| compound | diffusion prefactor D0 [cm²/s], experimental |
|---|---|
| Ni (for Co, 1021 to 1465 K) | 0.75 |
| GaSb (component marked (s), for Li, 800 to 930 K) | 0.00023 |
| Fe0.9754C0.0246 (polycrystal, for Fe, 1273 to 1573 K) | 0.015 |
| Si0.3Ge0.7 (for Ge, 963 to 1288 K) | 1162 |
| InSb (for Co, 693 to 773 K) | 2.7e-11 |
| Pb (for Pb) | 1.17 |
| U (polycrystal, gamma, for Zr, 1073 to 1273 K) | 0.00039 |
| NaCl (for Na, 858 to 968 K) | 3.2 |